compound, source, volume thermal expansion coefficient [10⁻⁶/K]
Be (three times linear coefficient), measured, 36
"Fe3Al2(SiO4)3 (almandine, 293 to 673 K)", measured, 21.1